- PbO (alpha (red, tetragonal), for Pb-O): bond length (lab-measured) 2.3 Å
- ClF2SbF6 (one of two bonds in ClF2+, for Cl-F): bond length (lab-measured) 1.57 Å
- Ge (amorphous, for Ge-Ge): bond length (lab-measured) 2.46 Å
- LiH (fcc, for Li-H): bond length (lab-measured) 2.043 Å
- La2CuO4 (orthorhombic, short in-plane bonds of elongated octahedron, for Cu-O, in the basal plane, 298 K): bond length (lab-measured) 1.89 Å
- ZrSiO4 (I41/amd, zircon, for Si-O): bond length (lab-measured) 1.623 Å
- Ce2O2S (P-3m1, La2O3 type, for Ce-S): bond length (lab-measured) 3.04 Å
- PrMn2Si2 (I4/mmm, powder, ThCr2Si2 type, for Mn-Si, 293 K): bond length (lab-measured) 2.41 Å
- Ti4O7 (average over Ti(4)O6 octahedron, for Ti-O, 298 K): bond length (lab-measured) 2.018 Å
- Bi (for Bi-Bi): bond length (lab-measured) 3.1 Å
- K2UO4 (uranyl bond, for U-O): bond length (lab-measured) 1.9 Å
- Zn3(BO3)2 (C2/c, monoclinic, Zn(2)-O(3), for Zn-O): bond length (lab-measured) 1.91 Å